Laboratory data

Q: What melting point has been measured for EuGa4Se7 (congruent)?
A: 1060 °C.